Experimental results

When Te (125Te, against ZnTe, for Te) is measured, the isomer shift is 0.57 mm/s.
When Fe3O4 (powder, magnetite, relative to alpha-Fe; A (tetrahedral) site; slightly oxidized, about Fe2.94O4, for Fe, 298 K) is measured, the isomer shift is 0.2831 mm/s.
Researchers measured Fe2O3 (R-3c, powder, hematite, against metallic iron, for Fe, 297 K) and found that its isomer shift is 0.36 mm/s.
When SrFeO3 (relative to metallic iron, Fe4+, for Fe, 298 K) is measured, the isomer shift is 0.055 mm/s.